According to lab measurements, NaBePO4 (at 589 nm, beryllonite, greatest principal value) has a refractive index of 1.561.